Reported measurements

| compound | longitudinal speed of sound [m/s], measured |
|---|---|
| Ti39.5Zr39.5Ni21 (icosahedral quasicrystal) | 5230 |
| LiNbO3 (quasi-longitudinal, along Cartesian [011], 298 K) | 7320 |
| Al | 6190 |
| Al | 6410 |
| Pb0.97Mn0.03Te | 2790 |
| Bi2Te3 (bulk reference value) | 2600 |
| LiNbO3 (R3c, congruent composition, along a) | 6550 |
| Mo (polycrystal, bcc) | 6480 |
| MgAl2O4 (along [111]) | 10600 |
| Zn4Si2O7(OH)2(H2O) (hemimorphite, near b-c plane; along = direction cosines, along [0.017,0.259,0.966], 298 K) | 5770 |
| BaSO4 (Pnma, barite, isotropic average, natural mineral) | 4340 |
| Al (Fm-3m, fcc, 298 K) | 6200 |